## Sn3BrF5 (for Sn)
Measured results
quadrupole splitting: 1.18 mm/s

## Fe2(SO4)3(H2O)7 (kornelite, for Fe)
Measured results
quadrupole splitting: 0.15 mm/s